Experimental results

composition, source, density [g/cm³]
"NaAlSi3O8 (albite, listed as specific gravity)", experimental, 2.6
BaHPO4 (288 K), experimental, 4.165